Values from experiment

Ta (purity at least 99.9%, 5 K) by measurement -> thermal conductivity 0.571 W/(cm K)
B12As2 (298 K) by measurement -> thermal conductivity 1.2 W/(cm K)
Y3Al5O12 (along [111], 293 K) by measurement -> thermal conductivity 0.107 W/(cm K)
SiC (ceramic, pressureless sintered, density 3.09 g/cm3) by measurement -> thermal conductivity 0.43 W/(cm K)
Pt (1400 K) by measurement -> thermal conductivity 0.75 W/(cm K)
BeO (alpha, 100 K) by measurement -> thermal conductivity 4.25 W/(cm K)
LiSrAlF6 (Cr-doped laser crystal) by measurement -> thermal conductivity 0.03 W/(cm K)
Al (technically pure, 298 K) by measurement -> thermal conductivity 2.2 W/(cm K)